InAs0.25Sb0.75 (polycrystal, TO1 of two modes, 300 K) was studied experimentally, and its zone-centre TO phonon equals 27 meV. ZnSe (zincblende, 4 K) was studied experimentally, and its zone-centre TO phonon equals 26 meV. PbSe was studied experimentally, and its zone-centre TO phonon equals 5.4 meV. CdO was studied experimentally, and its zone-centre TO phonon equals 32 meV.